Reported measurements

Q: What diffusion prefactor D0 has been measured for Si (for In, 1423 to 1515 K)?
A: 19.4 cm²/s.

Task: give the experimental result for Ni (chemical diffusion, below 1 at.% Mg, for Mg, 1323 to 1573 K).
Answer: diffusion prefactor D0 0.44 cm²/s

Q: What diffusion prefactor D0 has been measured for Au (Fm-3m, fcc, first term of two-exponential fit, for Au, 603 to 1333 K)?
A: 0.0225 cm²/s.

Task: give the experimental result for V (for V).
Answer: diffusion prefactor D0 0.4 cm²/s

Task: give the experimental result for Ag (fcc, self-diffusion, for Ag).
Answer: diffusion prefactor D0 0.04 cm²/s

Task: give the experimental result for Ti (polycrystal, beta, low-energy term of two-exponential fit, for Ni, 1198 to 1873 K).
Answer: diffusion prefactor D0 0.0092 cm²/s

Q: What diffusion prefactor D0 has been measured for ZnTe (for Zn, 1060 to 1220 K)?
A: 0.01 cm²/s.

Task: give the experimental result for Al2O3 (chemically polished or ion-milled surface, for O).
Answer: diffusion prefactor D0 562 cm²/s

Task: give the experimental result for Fe (with 0.001% Sn, for Fe, 1323 to 1623 K).
Answer: diffusion prefactor D0 1.742 cm²/s

Q: What diffusion prefactor D0 has been measured for Y (α, for C, 1508 to 1733 K)?
A: 0.2 cm²/s.

Q: What diffusion prefactor D0 has been measured for Ta2Ni (chemical interdiffusion in the compound, for Ni, 1423 to 1573 K)?
A: 0.0026 cm²/s.

Q: What diffusion prefactor D0 has been measured for Al2O3 (R-3c, α, for Cr, 1473 to 1973 K)?
A: 6.9e-07 cm²/s.

Q: What diffusion prefactor D0 has been measured for CdTe (under Te vapour pressure, for In, 928 to 973 K)?
A: 0.009 cm²/s.

Task: give the experimental result for Mg2SiO4 (buffer not determined, for Mg, 1217 to 1676 K).
Answer: diffusion prefactor D0 1.35 cm²/s

Task: give the experimental result for Ta (for Ta, 1473 to 2573 K).
Answer: diffusion prefactor D0 0.124 cm²/s

Q: What diffusion prefactor D0 has been measured for Fe0.745Mn0.255 (polycrystal, for Mn, 983 to 1573 K)?
A: 0.12 cm²/s.

Q: What diffusion prefactor D0 has been measured for Pr (β, for Ag, 1153 to 1177 K)?
A: 0.032 cm²/s.

Task: give the experimental result for Cr0.141Fe0.859 (polycrystal, bcc, for Ni).
Answer: diffusion prefactor D0 0.016 cm²/s

Q: What diffusion prefactor D0 has been measured for NbC0.97 (for C, 2473 to 3073 K)?
A: 0.5 cm²/s.

Q: What diffusion prefactor D0 has been measured for UO2.004 (for O, 723 to 873 K)?
A: 7e-06 cm²/s.

Q: What diffusion prefactor D0 has been measured for Si (H in bond-centre sites, for H)?
A: 0.0094 cm²/s.

Task: give the experimental result for Zr (α, for O, 673 to 1773 K).
Answer: diffusion prefactor D0 5.2 cm²/s

Q: What diffusion prefactor D0 has been measured for PbTe (for Sn, 873 to 1073 K)?
A: 3.1e-07 cm²/s.

Q: What diffusion prefactor D0 has been measured for Pr (for Cu, 930 to 1060 K)?
A: 0.084 cm²/s.